Experimental results

MoO3 (film, orthorhombic, 1s, one of two fitted components, C 1s at 285.0 eV, for O) was studied experimentally, and its core-level binding energy equals 531 eV.
Sn (4d, for Sn) was studied experimentally, and its core-level binding energy equals 24 eV.
As measured, Sb2O3 (3s, for Sb) is found to have a core-level binding energy of 946 eV.
Pd (film, 3d5/2, bulk component, Cu overlayer, mean over anneals, for Pd) was studied experimentally, and its core-level binding energy equals 335.63 eV.
As measured, Cu2ZnSnS4 (film, 3d5/2; pulsed laser deposited, annealed, for Sn) is found to have a core-level binding energy of 486 eV.
As measured, Se (3s, relative to valence band top, for Se) is found to have a core-level binding energy of 229.6 eV.
As measured, Al2O3 (film, 2p, 0.4 nm interlayer in HfO2 gate stack on Si, shifted by interface dipole and band bending, for Al) is found to have a core-level binding energy of 75.36 eV.
Cr (2p3/2, for Cr) was studied experimentally, and its core-level binding energy equals 575 eV.
As measured, CuGaS2 (I-42d, 3d3/2, relative to valence band maximum, for Ga, 300 K) is found to have a core-level binding energy of 19.3 eV.
FeBr3 (2p3/2, for Fe) was studied experimentally, and its core-level binding energy equals 710.3 eV.
Yb2O3 (film, 4d multiplet, 5th of 5 peaks, surface oxide on Yb metal, for Yb) was studied experimentally, and its core-level binding energy equals 206.6 eV.
As measured, TbO2 (Tb(IV) 4f, ionization energy from vacuum level, for Tb) is found to have a core-level binding energy of 27.8 eV.
As measured, AgCl (powder, 3d5/2, for Ag) is found to have a core-level binding energy of 367.6 eV.
As measured, In(OH)3 (O 1s, average of database entries, for O) is found to have a core-level binding energy of 531.8 eV.
Cu (L2 edge (2p1/2), for Cu) was studied experimentally, and its core-level binding energy equals 952.3 eV.
As measured, Ca2GaTaO6 (powder, 2p3/2, 0.03 Sm3+ doped, C 1s at 284.6 eV, for Ca) is found to have a core-level binding energy of 347.19 eV.